Reported measurements

Researchers measured Zn4V2O9 and found that its monoclinic angle β is 118.66 °.
Researchers measured CaAl2SiO6 (Ca Tschermak molecule, diopside type, 298 K) and found that its monoclinic angle β is 106.12 °.
When CsSbSe2 is measured, the monoclinic angle β is 102.07 °.
Researchers measured Na4P4O12(H2O)4 (form II, monoclinic) and found that its monoclinic angle β is 92.58 °.
Researchers measured BiMg(VO4)O (powder) and found that its monoclinic angle β is 107.38 °.
When NaN3 (α) is measured, the monoclinic angle β is 108.4 °.
Researchers measured Co2P4O12 (cyclotetraphosphate, monoclinic C2/c) and found that its monoclinic angle β is 118.68 °.
Researchers measured Gd4B4O11F2 and found that its monoclinic angle β is 91.3 °.
When K0.3Na1.7Al4(Si3Al)2O20(OH)4 (paragonite) is measured, the monoclinic angle β is 94.58 °.
When SrAlF4(OH)(H2O) (tikhonenkovite) is measured, the monoclinic angle β is 102.7 °.
When Na2HAsO4(H2O)7 (monoclinic) is measured, the monoclinic angle β is 95.43 °.
Researchers measured CaAl1.98Si0.02O3.98N0.02 (powder, monoclinic) and found that its monoclinic angle β is 90.28 °.
Researchers measured SiAs (GaTe type, monoclinic) and found that its monoclinic angle β is 106 °.
When BaAlF5 (β) is measured, the monoclinic angle β is 92.426 °.
When Na2Fe2Al(PO4)3 (wyllieite) is measured, the monoclinic angle β is 114.9 °.
When Ga2O3 (β) is measured, the monoclinic angle β is 103.7 °.